It takes 2.59 eV to lift an electron across the band gap of Li₄CdSn₂S₇.

$E_g$(CdSnO₃) = 3.0 eV.